Laboratory data

SnO (Mössbauer Debye temperature of Sn site, for Sn) | experimental | Debye temperature 229 K
C24Cs (from low-temperature T^3 term, calorimetric) | experimental | Debye temperature 284 K
Er0.9Pr0.1Ba2Cu3O6.9 (ceramic, 123, elastic, 80 K) | experimental | Debye temperature 387 K
FeS2 (cubic, calorimetric) | experimental | Debye temperature 630 K
KI | experimental | Debye temperature 131 K
CsPbCl3 (Pm-3m, cubic perovskite, isotropic Hill average from single-crystal elastic constants, elastic, 323 K) | experimental | Debye temperature 119 K
Sc (calorimetric) | experimental | Debye temperature 346 K
Ta | experimental | Debye temperature 260 K
Hg (solid, fitted where Cv is about half the Dulong-Petit value, calorimetric) | experimental | Debye temperature 100 K
LaPt3Si (calorimetric) | experimental | Debye temperature 255 K
Mn (α, calorimetric, 298 K) | experimental | Debye temperature 363 K
MgO (from heat capacity near T = half theta, calorimetric) | experimental | Debye temperature 800 K
InSb (limit at 0 K, calorimetric) | experimental | Debye temperature 200 K
Sb2Te3 | experimental | Debye temperature 157 K
Al2O3 (α, approximate value) | experimental | Debye temperature 1050 K
KNiF3 (Pm-3m, cubic perovskite, from Hill-average sound velocities, elastic, 298 K) | experimental | Debye temperature 478 K
CuInSe2 | experimental | Debye temperature 222 K
Hg (solid, calorimetric) | experimental | Debye temperature 97 K
Rb (zero-temperature value, extrapolated from 4 K, elastic) | experimental | Debye temperature 55 K
Hf (low-temperature limit, calorimetric) | experimental | Debye temperature 261 K
Rh (from specific heat at T near half the Debye temperature, calorimetric) | experimental | Debye temperature 350 K
NaCl (fit to heat capacity over a wide temperature range, pre-1926 data, calorimetric) | experimental | Debye temperature 281 K
RbNiF3 (low temperature, lattice part after subtracting calculated spin-wave specific heat, calorimetric) | experimental | Debye temperature 325 K
Y (low-temperature value) | experimental | Debye temperature 256 K